Measured properties

composition, source, unit cell
"SnS2 (P-3m1, 2H)", measured, "a = 3.647 Å, c = 5.899 Å"
GaSe (hR4), measured, "a = 3.747 Å, c = 23.91 Å"
"Mn2Sc (P63/mmc, MgZn2 type (C14))", measured, "a = 5.03 Å, c = 8.19 Å"
"InN (P63mc, wurtzite)", measured, c = 5.685 Å
Ni7P3 (cubic), measured, a = 8.63 Å
Nd1.11Fe4B4 (298 K), measured, a = 7.117 Å
Cu3AsS4 (enargite), measured, "a = 6.47 Å, b = 7.44 Å, c = 6.19 Å"
"Pu (δ′, body-centred tetragonal, 750 K)", measured, "a = 3.339 Å, c = 4.446 Å"
Pd(NH3)2I2, measured, "a = 8.72 Å, c = 8.52 Å"
"AgSbO3 (R-3, powder, ilmenite)", measured, "a = 5.323 Å, c = 16.698 Å"
"Sn (β (white tin, tetragonal))", measured, "a = 5.831 Å, c = 3.181 Å"
DyVO3, measured, "a = 5.302 Å, b = 5.602 Å, c = 7.601 Å"
"Fe7S8 (P31, pyrrhotite, P3_1)", measured, "a = 6.867 Å, c = 17.062 Å"
Sr4.42Ca4.86Bi0.05Cu17O29 ((M2Cu2O3)5(CuO2)7 type), measured, "a = 11.349 Å, b = 12.896 Å, c = 19.49 Å"
Al8Si6Mg3Fe (P-62m), measured, a = 6.63 Å
"Ba2TiSi2O8 (fresnoite, tetragonal)", measured, "a = 8.521 Å, c = 5.21 Å"
Ag4P2O7 (hexagonal), measured, "a = 9.538 Å, c = 40.83 Å"
"MnS (Fm-3m, rock salt, 299 K)", measured, a = 5.221 Å
Na2S2O6 (K1_1 type), measured, "a = 9.09 Å, c = 5.91 Å"
"C (P63/mmc, graphite, graphite from fully annealed Fe-C-Si alloy, slight layer disorder, 298 K)", measured, c = 6.716 Å
CuInSe2, measured, "a = 5.78 Å, c = 11.62 Å"
Bi2Sr2CaCu2O8, measured, "a = 5.4 Å, b = 5.41 Å"
LaCrO3 (orthorhombic perovskite), measured, "a = 5.479 Å, b = 5.516 Å, c = 7.756 Å"
"BaAl2Si2O8 (paracelsian, pseudo-orthorhombic cell, Pbnm setting)", measured, "a = 9.58 Å, b = 9.08 Å, c = 8.58 Å"
"Na5Fe3F14 (α, monoclinic, 298 K)", measured, c = 73.23 Å
NaSn18BiTe20 (cubic), measured, a = 6.337 Å
"Pb2NiF6 (P42/nbc, tetragonal)", measured, "a = 7.88 Å, c = 16.22 Å"
Ce2PbSe4 (cubic), measured, a = 9.045 Å
Si2N2O (orthorhombic), measured, "a = 8.843 Å, b = 5.473 Å, c = 4.835 Å"
"K0.4625Na0.4625Bi0.075Nb0.925Fe0.075O3 (ceramic, tetragonal perovskite, 298 K)", measured, "a = 3.978 Å, c = 4 Å"
"BiRh (P63/mmc, B8_1 (NiAs type))", measured, "a = 4.094 Å, c = 5.663 Å"
NdCrB4 (298 K), measured, "a = 6.025 Å, b = 11.69 Å, c = 3.547 Å"